Values from experiment

In the laboratory, La1.92Ca0.08Zr2O7 (293 K) shows a Young's modulus of 203 GPa. According to lab measurements, Si3N4 (ceramic, hot pressed, commercial) has a Young's modulus of 310 GPa. According to lab measurements, TiAl (γ) has a Young's modulus of 175 GPa. According to lab measurements, Ag (fcc, along [100]) has a Young's modulus of 44 GPa. In the laboratory, BeO (ceramic, 99.5% BeO) shows a Young's modulus of 350 GPa. According to lab measurements, NaF has a Young's modulus of 86.1 GPa. According to lab measurements, Ta (isotropic aggregate, 293 K) has a Young's modulus of 185 GPa. According to lab measurements, ZrSiO4 (zircon, approximate) has a Young's modulus of 172 GPa.